The accepted value for the energy gap of ZnGeAs2 is about 1.15 eV.

For La4As3, the energy gap is zero.